Reported measurements

formula	elastic constant C12 (lab-measured) [GPa]
SiO2 (α-quartz, constant electric field)	7
UO2.23 (cubic, 298 K)	121
NaCl (cubic, 298 K)	12
KAlSi3O8 (orthoclase, natural mineral, second of two data sets)	33